Values from experiment

By experiment, one obtains for Sn (cubic (FCC lattice)) a density of 5.765 g/cm³.

By experiment, one obtains for TiN a density of 5.39 g/cm³.

Measurements on CoPtI6(H2O)9 (trigonal) yield a density of 3.618 g/cm³.

Measurements on USi (ζ, orthorhombic) yield a density of 10.4 g/cm³.

By experiment, one obtains for Mn16(AsO2OH)3(Si12O30)(OH)14 (schallerite, calculated from cell) a density of 3.45 g/cm³.

Measurements on CuAl4(SO4)(OH)12(H2O)3 (chalcoaluminite) yield a density of 2.29 g/cm³.

Measurements on Sn (tetragonal) yield a density of 7.31 g/cm³.

Measurements on AlSb (300 K) yield a density of 4.26 g/cm³.

Measurements on TiO2 (P42/mnm, rutile) yield a density of 4.23 g/cm³.

Measurements on K3Pd(SO3)2HCl2 (Cmc21, orthorhombic) yield a density of 2.69 g/cm³.

Measurements on MgCO3 (magnesite, 298 K) yield a density of 3.1 g/cm³.

By experiment, one obtains for FeHo6Sb2 (powder, Fe2P type, X-ray density) a density of 9.019 g/cm³.